Laboratory data

Mg2SiO4 (β (modified spinel), average metal-oxygen distance, for Mg-O) | measured | bond length 2.1 Å
EuPt4Ge12 (Im-3, filled skutterudite, for Eu-Ge) | measured | bond length 3.3 Å
KCrS2 (for Cr-S) | measured | bond length 2.4 Å
Ba0.8Sr0.2TiO3 (for Ti-O) | measured | bond length 2 Å
WCl6 (R-3, α, for W-Cl) | measured | bond length 2.2 Å
Gd10Cl18C4 (for C-C) | measured | bond length 1.5 Å
BaB6 (Pm-3m, CaB6 type, for B-B) | measured | bond length 1.8 Å
Cd (hcp, for Cd-Cd) | measured | bond length 3 Å
LuFeO3 (Pnma, shortest of three Fe-O distances, for Fe-O) | measured | bond length 2 Å
K2BaCo(NO2)6 (Fmmm, β, intermediate bond of Jahn-Teller elongated octahedron, for Co-N, 140 K) | measured | bond length 1.9 Å
BaPt5 (P6/mmm, CaCu5 type, for Ba-Pt) | measured | bond length 3.2 Å
Ca2VO4Cl (mean V-O in VO4 tetrahedron, for V-O) | measured | bond length 1.7 Å